Laboratory data

formula, source, linear thermal expansion coefficient [10⁻⁶/K]
Au (500 K), measured, 15
"CeO2 (Fm-3m, fluorite, 293 to 1473 K)", measured, 11.6
AlN (manufacturer's data), measured, 4.7
"Mg2SiO4 (forsterite, 298 to 773 K)", measured, 10.31
"H2O (ice, 173 K)", measured, 33.9
"YPO4 (I41/amd, zircon, along c, 293 to 1293 K)", measured, 6
"MgO (polycrystal, 298 to 723 K)", measured, 12.8
TaB2 (293 to 1923 K), measured, 8.4
Au (mean from room temperature to between 100 and 390 C), measured, 14.2
"La0.9Sr0.1Ga0.9Ni0.1O3 (perovskite, may include dilation from oxygen loss, 1073 to 1223 K)", measured, 19.2
"SiC (α, hexagonal, in the basal plane, 293 to 1073 K)", measured, 5.2
Ge0.2Se0.8 (amorphous), measured, 26.4
ThO2 (293 to 1473 K), measured, 9.55
"NaF (Fm-3m, rock-salt, 8.755 K)", measured, 0.009
Fe3O4 (573 to 973 K), measured, 18.8
Er (500 K), measured, 10.1
"CeO2 (Fm-3m, fluorite, average lattice expansion)", measured, 12.6
"Al2O3 (polycrystal, 273 to 1800 K)", measured, 8.49
HfSiO4 (298 to 1273 K), measured, 3.24
"As (rhombohedral, along c, 293 to 673 K)", measured, 47.2
"YBa2Cu3O7 (oxygen content 7-δ, along b, 298 to 1200 K)", measured, 7
"La0.8Sr0.2FeO3 (perovskite, temperature range not clearly stated)", measured, 12.2
"SiO2 (quartz, in the basal plane, 293 K)", measured, 12.2
"SiO2 (quartz, mean across the α-β transition, in the basal plane, 273 to 1023 K)", measured, 24
"CaF2 (Fm-3m, powder, fluorite, 678 K)", measured, 24.56
Zn (690 K), measured, 34
"Y0.6Si9.3Al2.7O0.9N15.1 (ceramic, α-sialon (α-Si3N4 solid solution), 298 to 1273 K)", measured, 3.7
"GaN (P63mc, wurtzite, bulk, along a, 300 to 350 K)", measured, 3.1
"Mn (α, 10 K)", measured, -0.28
"Au0.525Cd0.475 (β' (orthorhombic), along a, 293 to 318 K)", measured, 216
"Pu (average over crystal axes, 750 K)", measured, -16.3
"Be (along c, 773 K)", measured, 15.8